As measured, AgI (interdiffusion, about 5 mol% concentration difference, for Li, 578 K) is found to have a diffusion coefficient of 1.5e-05 cm²/s.
Mo (interdiffusion at pure Mo limit, for Zr, 2106 K) was studied experimentally, and its diffusion coefficient equals 1.3e-11 cm²/s.
As measured, Fe0.96Zn0.04 (Im-3m, α, chemical interdiffusion coefficient, for Zn, 1169 K) is found to have a diffusion coefficient of 1.62e-10 cm²/s.
Sm0.5Sr0.5CoO3 (perovskite, oxygen vacancy diffusion coefficient, not tracer; oxygen-deficient, for O, 1188 K) was studied experimentally, and its diffusion coefficient equals 8.6e-07 cm²/s.
CoO (self-diffusion, at 1013.25 hPa O2, for Co, 1373 K) was studied experimentally, and its diffusion coefficient equals 8.3e-09 cm²/s.
Nb0.98W0.02 (polycrystal, for Nb, 2680 K) was studied experimentally, and its diffusion coefficient equals 1.28e-08 cm²/s.
As measured, Nb0.90W0.10 (polycrystal, for Zr, 2680 K) is found to have a diffusion coefficient of 2.42e-08 cm²/s.
As measured, Fe (at 0.88 of melting temperature, for Fe) is found to have a diffusion coefficient of 4.5e-10 cm²/s.
Ag0.989Zn0.011 (for Ag, 1020 K) was studied experimentally, and its diffusion coefficient equals 1.63e-10 cm²/s.
As measured, AgI (interdiffusion, about 5 mol% concentration difference, for Li, 523 K) is found to have a diffusion coefficient of 1.1e-05 cm²/s.
As measured, La0.5Sr0.5MnO3 (oxygen tracer diffusion, for O, 1173 K) is found to have a diffusion coefficient of 3e-12 cm²/s.
Fe (Fm-3m, fcc, for Ni, 1273 K) was studied experimentally, and its diffusion coefficient equals 2.5e-12 cm²/s.
As measured, AlAs (approximate, for Zn, 830 K) is found to have a diffusion coefficient of 9e-11 cm²/s.
As measured, Fe (initial concentration 0-3.4 at% W, for W, 1603 K) is found to have a diffusion coefficient of 1e-08 cm²/s.
As measured, Cu (for Cu, 1173 K) is found to have a diffusion coefficient of 3.58e-10 cm²/s.
As measured, Zn0.103Mn0.018Cu0.879 (fcc, main ternary interdiffusion coefficient, Cu solvent-fixed frame, for Mn, 1123 K) is found to have a diffusion coefficient of 1.46e-09 cm²/s.
As measured, Pd0.18Au0.22Ag0.6 (partial (direct) coefficient in ternary alloy, Ag as dependent component, for Pd, 1313 K) is found to have a diffusion coefficient of 8.34e-10 cm²/s.
As measured, W (polycrystal, for Ni, 1913 K) is found to have a diffusion coefficient of 6e-11 cm²/s.
AgMg (50.19 at.% Mg, for Ag, 1073.8 K) was studied experimentally, and its diffusion coefficient equals 3.5e-09 cm²/s.
MnO2 (for H, 298 K) was studied experimentally, and its diffusion coefficient equals 6e-10 cm²/s.
Ag (2 at% solute in source alloy, for Sb, 1033 K) was studied experimentally, and its diffusion coefficient equals 1.5e-09 cm²/s.
Cu (for Zn, 1176 K) was studied experimentally, and its diffusion coefficient equals 1.1e-09 cm²/s.
As measured, Ta (Im-3m, bcc, for H, 773 K) is found to have a diffusion coefficient of 5.4e-05 cm²/s.
CdTe (for Li, 573 K) was studied experimentally, and its diffusion coefficient equals 1.5e-10 cm²/s.